Laboratory data

Sc2(MoO4)3 (monoclinic, 4 to 180 K) by measurement -> volume thermal expansion coefficient 21.9 10⁻⁶/K
NaF (900 K) by measurement -> volume thermal expansion coefficient 135 10⁻⁶/K